Researchers measured Sm and found that its melting point is 1350 K.
Researchers measured CdTl4(P3O9)2 (incongruent) and found that its melting point is 749 K.
When NaOH is measured, the melting point is 592 K.
When LiNO3 is measured, the melting point is 523 K.
Researchers measured Ge2H6 and found that its melting point is 164.15 K.
When InSb (F-43m, sphalerite, congruent, mean of several reports) is measured, the melting point is 802 K.
Researchers measured GeO2 (I, soluble) and found that its melting point is 1389 K.
When VB2 (P6/mmm) is measured, the melting point is 3032 K.
Researchers measured RbO2 (CaC2 structure) and found that its melting point is 685 K.
Researchers measured Zn (commercially pure) and found that its melting point is 693 K.
When BaTi4O9 is measured, the melting point is 1700 K.
Researchers measured Os (hcp) and found that its melting point is 3288 K.
When TiO (β) is measured, the melting point is 2023 K.
When Li3As is measured, the melting point is 1273 K.
When HgBr2 is measured, the melting point is 510.15 K.
Researchers measured NH4N(NO2)2 (solid, approximate) and found that its melting point is 364 K.